Some typical values of the band gap are 1.4 eV for Cu2Tl2SnS4 and 2.6 eV for Tl3TaS4.